[lab-measured] Y2.66Gd0.34Fe4.19Al0.67Mn0.09O12 (Ia-3d, ceramic, garnet, 1.4% porosity, extrapolated to H=0 from high fields, 298 K): saturation magnetisation = 0.0671 T
[lab-measured] Gd0.31(Fe0.38Co0.62)0.69 (amorphous, film, evaporated film, 298 K): saturation magnetisation = 0.36 T
[lab-measured] Co40Fe22Nb8B30 (amorphous): saturation magnetisation = 0.41 T
[lab-measured] Mn54Al46 (P4/mmm, powder, τ, L1_0, 298 K): saturation magnetisation = 0.8174 T
[lab-measured] Fe0.170Ni0.799Mo0.031 (saturation induction, 79% Ni 5% Mo taken as wt%): saturation magnetisation = 0.79 T
[lab-measured] Y3Fe5O12 (298 K): saturation magnetisation = 0.178 T
[lab-measured] Fe (industrial pure iron, below 0.04 wt% C): saturation magnetisation = 2.15 T
[lab-measured] Gd2Fe17N2.4 (298 K): saturation magnetisation = 1.33 T
[lab-measured] SrFe12O19 (powder, sol-gel powder, ~100 nm crystallites, high-field part extrapolated to zero field, 298 K): saturation magnetisation = 0.358 T
[lab-measured] Mn1.4Fe1.6O4 (294 K): saturation magnetisation = 0.322 T
[lab-measured] Sm2Fe17N3 (nitrogen content given as 2.5 to 3 per formula unit, 298 K): saturation magnetisation = 1.57 T
[lab-measured] Gd17.5Tb6.5Fe76 (amorphous, film, as deposited, 292 nm thick, Al coated): saturation magnetisation = 0.0754 T
[lab-measured] Co (hexagonal): saturation magnetisation = 1.759 T
[lab-measured] Y3Ga0.8Fe4.2O12 (Ia-3d, garnet, 293 K): saturation magnetisation = 0.06 T
[lab-measured] Fe4N (Pm-3m, E2_1 cubic): saturation magnetisation = 1.9 T
[lab-measured] Eu2ErFe4.3Ga0.7O12 (film, garnet, on gadolinium gallium garnet substrate): saturation magnetisation = 0.0173 T